compound & method & vacancy migration energy [eV] \\
\hline
KCl (approximate experimental value, for Cl) & experiment & 0.95 \\